Measured properties

Experiments find that Pb4Bi2S7 (incongruent) has a melting point of 834 °C.
Experiments find that ZrN (fcc) has a melting point of 3000 °C.
Experiments find that KTiCl3 (congruent) has a melting point of 762 °C.
Experiments find that In (body-centred tetragonal) has a melting point of 156.4 °C.